Values from experiment

| formula | Néel temperature [K], lab-measured |
|---|---|
| (NH3)K3C60 (powder, approximate, NH3 content 0.98 to 1.14) | 45 |